Experimental results

| compound | linear thermal expansion coefficient [10⁻⁶/K], experimental |
|---|---|
| LaSi2 (843 to 1343 K) | 11 |